Laboratory data

Experiment gives Tb2NiB10 (Pbam, metamagnetic) a Néel temperature of 25 K.
Experiment gives Sm (α, cubic sites) a Néel temperature of 14.8 K.
Experiment gives Ho (hcp) a Néel temperature of 132 K.
Experiments find that Sr2YRuO6 (ordered perovskite, bulk) has a Néel temperature of 26 K.
Experiment gives FeSO4F a Néel temperature of 100 K.
Experiment gives Li0.33V2O5 (β) a Néel temperature of 7 K.
Experiment gives Fe1.5Co0.5SiS4 (Pnma, olivine) a Néel temperature of 128 K.
Experiments find that FeCl2 (rhombohedral) has a Néel temperature of 24 K.